Task: give the experimental result for Ti0.98V0.02 (α', as-cast).
Answer: superconducting temperature 2.4 K

Task: give the experimental result for W.
Answer: superconducting temperature 0.0135 K

Task: give the experimental result for Cu3.6Mo6S8 (R-3, Chevrel phase).
Answer: superconducting temperature 6.4 K

Task: give the experimental result for Rh3Si5Y2.
Answer: superconducting temperature 2.7 K